Experimental results

NH4HCO3 (Pccn, teschemacherite, calculated from X-ray cell) | experimental | density 1.545 g/cm³